Reported measurements

Ag4Pb20Sb14As10S58 (parasterryite, calculated from X-ray cell) was studied experimentally, and its density equals 5.753 g/cm³.
As measured, Cu2ZnSiSe4 (orthorhombic) is found to have a density of 5.22 g/cm³.
Sm4CrSi3NO12 (P63, apatite-like) was studied experimentally, and its density equals 5.7 g/cm³.
FeI2 was studied experimentally, and its density equals 5.3 g/cm³.